Measured properties

[experimental] MnN (2p3/2, for Mn): core-level binding energy = 641.3 eV
[experimental] Co3O4 (1s, referenced to C 1s at 285.0 eV, for O): core-level binding energy = 530.4 eV
[experimental] CrCl3(H2O)6 (3p, for Cr): core-level binding energy = 45.4 eV
[experimental] Ca2Mg5Si8O22(OH)2 (tremolite, 2p, for Mg): core-level binding energy = 49.7 eV
[experimental] AuAl2 (4f7/2, for Au): core-level binding energy = 84.5 eV
[experimental] MnCl2 (2p3/2, for Mn): core-level binding energy = 642 eV
[experimental] Fe3O4 (film, Fe 2p, fitted component of mixed oxide scale on steel oxidised at 600 C, for Fe): core-level binding energy = 709.75 eV
[experimental] FeS2 (Pa-3, pyrite, Fe 2p, Fe(II)-S component, for Fe): core-level binding energy = 706.8 eV